Experimental results

- Te (trigonal, 293 K): elastic constant C13 (measured) 27.5 GPa